Laboratory data

[experimental] BeAlSiO4(OH) (euclase, specific gravity): density = 3 g/cm³
[experimental] Te (P3121, hexagonal): density = 6.3 g/cm³
[experimental] NaNO3 (nitratite, printed as specific gravity): density = 2.3 g/cm³
[experimental] GaSb (zincblende, 300 K): density = 5.6 g/cm³
[experimental] Fe2O3 (maghemite (gamma)): density = 4.9 g/cm³
[experimental] Fe3Al2Si3O12 (Ia-3d, almandine, calculated from lattice constant): density = 4.3 g/cm³
[experimental] Na2SrSiS4 (trigonal, calculated from lattice parameters): density = 2.6 g/cm³
[experimental] U (orthorhombic C, 298 K): density = 19 g/cm³
[experimental] Co(BrO3)2(H2O)6 (cubic): density = 2.5 g/cm³
[experimental] Pt (given as specific gravity): density = 21 g/cm³
[experimental] Na2Fe(CN)5NO(H2O)2 (288 to 298 K): density = 1.7 g/cm³
[experimental] Dy (hexagonal, 293 K): density = 8.5 g/cm³
[experimental] Ti3Al (close-packed hexagonal): density = 4.2 g/cm³
[experimental] GaAs (F-43m, zincblende): density = 5.3 g/cm³
[experimental] Al (99.5% pure): density = 2.7 g/cm³
[experimental] LiCl(H2O): density = 1.8 g/cm³
[experimental] RuP4 (P-1, h (triclinic), 298 K): density = 4.8 g/cm³
[experimental] MnCl2 (scacchite): density = 3 g/cm³
[experimental] Ru (P63/mmc, hexagonal close packed): density = 12 g/cm³
[experimental] NaCl (halite, cubic): density = 2.2 g/cm³
[experimental] Pu3Zn22 (I41/amd, X-ray density): density = 8.7 g/cm³
[experimental] CaAl2Si2O8 (P-1, anorthite): density = 2.8 g/cm³
[experimental] CdTb2S4 (I-43d, Th3P4 type, directly measured): density = 5.8 g/cm³
[experimental] ZnSiAs2 (I-42d, chalcopyrite): density = 4.7 g/cm³
[experimental] CaAl2Si2O8 (anorthite, given as specific gravity): density = 2.8 g/cm³
[experimental] SiO2 (silicalite-1, microporous framework): density = 1.8 g/cm³
[experimental] SnSe (orthorhombic distorted rock salt, 300 K): density = 6.2 g/cm³
[experimental] POBr3 (90 K): density = 3.4 g/cm³
[experimental] Pr2(SO4)3 (C2/c): density = 3.7 g/cm³
[experimental] NaBF3OH (P63): density = 2.4 g/cm³
[experimental] CaWO4 (I41/a, scheelite, calculated from X-ray cell): density = 6.1 g/cm³
[experimental] Ba(Er0.67W0.33)O3 (perovskite, from unit-cell volume): density = 8.1 g/cm³